Values from experiment

[lab-measured] PbCO3 (at 589 nm, cerussite): birefringence = 0.28